- WO3 (film, 4f5/2, for W): core-level binding energy (experimental) 37.3 eV
- Pt (4p3/2, for Pt): core-level binding energy (experimental) 519.4 eV
- Rb (4p3/2, for Rb): core-level binding energy (experimental) 15.3 eV
- Tl (O3 (5p3/2), for Tl): core-level binding energy (experimental) 76 eV